Reported measurements

## Ca0.922Ba0.300Mn0.923In1.570(PO4)3 (alluaudite type, 296 K)
Measured results
monoclinic angle β: 116 °

## Yb4Al0.5Si1.5O7.5N1.5 (monoclinic)
Measured results
monoclinic angle β: 108 °

## KSmSiS4 (monoclinic)
Measured results
monoclinic angle β: 108 °

## Cd3(AsO4)2 (graftonite structure)
Measured results
monoclinic angle β: 98 °

## Y2FeBe2Si2O10 (gadolinite-(Y), natural sample)
Measured results
monoclinic angle β: 90 °

## KAsSe3(H2O)
Measured results
monoclinic angle β: 101 °

## Ca3Mg(SiO4)2 (merwinite, synthetic)
Measured results
monoclinic angle β: 92 °

## RbCdI3(H2O)
Measured results
monoclinic angle β: 91 °

## Pb5Sb4S11 (α, monoclinic)
Measured results
monoclinic angle β: 101 °

## SrTiF5 (SrFeF5 type)
Measured results
monoclinic angle β: 97 °

## K6(UO2)(B16O24(OH)8)(H2O)12 (190 K)
Measured results
monoclinic angle β: 95 °

## NdCl3(H2O)6
Measured results
monoclinic angle β: 94 °

## UO2(NO3)2(H2O)2
Measured results
monoclinic angle β: 108 °

## Ce3Br(SiS4)2 (monoclinic)
Measured results
monoclinic angle β: 97 °

## KAlSi3O8 (monoclinic, K-exchanged feldspar, about 98 mol% Or)
Measured results
monoclinic angle β: 116 °

## CoCsPO4 (tridymite-like, monoclinic)
Measured results
monoclinic angle β: 90 °

## Na3ZnB5O10 (P21/n setting)
Measured results
monoclinic angle β: 115 °

## K6Mo5O10(O2)8(H2O)5 (P21/n setting, 298 K)
Measured results
monoclinic angle β: 92 °

## K4Na5Al3B21O47H13 (298 K)
Measured results
monoclinic angle β: 94 °

## Bi7CuPb3S10Se4 (nordströmite)
Measured results
monoclinic angle β: 94 °

## KCeP4O12 (α)
Measured results
monoclinic angle β: 92 °

## Pb3Bi2S6 (xilingolite)
Measured results
monoclinic angle β: 92 °

## Ga2O3 (β)
Measured results
monoclinic angle β: 104 °

## FePO4(H2O)2 (metastrengite (phosphosiderite))
Measured results
monoclinic angle β: 91 °